Experimental results

| formula | reflectance [%], experimental |
|---|---|
| Au (at 500 nm) | 56.1 |
| Pt (at 600 nm, native platinum mineral, mean of measurements) | 66.3 |
| Cu (at 1064 nm, polished surface) | 98 |
| Ag (film, at 3000 nm, evaporated) | 98.9 |
| CaF2 (Fm-3m, at 35000 nm, fluorite, polished surface) | 93 |
| Ag (film, at 220 nm, freshly evaporated opaque film) | 28 |
| SnO2 (cassiterite, white-light average, not a single wavelength) | 13 |
| Ge (amorphous, at 250 nm, typical value, varies with preparation, 298 K) | 48 |
| Ag2Se (P212121, at 400 nm, naumannite, R2, maximum for anisotropic section) | 40.7 |
| CuAl2 (I4/mcm, at 700 nm, khatyrkite, R1 of polarised pair R1-R2, natural crystal with minor Zn) | 67.5 |
| Cr (film, at 900 nm, freshly evaporated) | 61 |
| CdTe (at 1771 nm) | 21 |
| Sb2S3 (at 470 nm, stibnite, middle principal value) | 42.5 |
| Ag (film, at 550 nm) | 98 |
| Ag (at 1064 nm, polished surface, untarnished) | 99 |
| Cr (at 248 nm) | 54.4 |
| Ag (film, at 251 nm, evaporated on quartz, 293 K) | 34 |
| PbTe (Fm-3m, at 580 nm, altaite) | 67.5 |
| Cu (at 650 nm, polished surface, 1242 K) | 88 |
| Ag (film, at 400 nm, freshly evaporated mirror coating) | 94.8 |
| PbS (galena, visible light) | 43 |
| Bi4Se2S (R-3m, at 400 nm, laitakarite, R1, lower of two polarised values) | 46.7 |
| AgBi3S5 (C2/m, at 400 nm, pavonite, R1, lower of two polarised values) | 46.3 |
| Cd (at 9380 nm) | 98.4 |